- SiC (4H, along c): electron mobility (measured) 1190 cm²/(V s)
- Ge (light doping, 1e14 cm-3, 298 K): electron mobility (measured) 3900 cm²/(V s)
- ZnSe (film, 1.3e+15 carriers per cm³, n-type, epitaxial on semi-insulating GaAs, Hall factor taken as 1, Hall, 300 K): electron mobility (measured) 390 cm²/(V s)
- PbTe (halite, 298 K): electron mobility (measured) 1600 cm²/(V s)
- Ga2O3 (film, 7.4e+15 carriers per cm³, β, unintentionally doped, MOCVD homoepitaxial layer on (010), Hall, 298 K): electron mobility (measured) 176 cm²/(V s)
- In2O3 (film, 1.5e+20 carriers per cm³, 3 at.% Mo-doped, spray pyrolysis, annealed 250 C 1 h, Hall): electron mobility (measured) 42.9 cm²/(V s)
- In0.72Ga0.28As0.60P0.40 (film, 9.8e+17 carriers per cm³, Ge-doped n-type LPE layer, nominal composition, Hall, 300 K): electron mobility (measured) 1330 cm²/(V s)
- HgSe (sphalerite, 298 K): electron mobility (measured) 20000 cm²/(V s)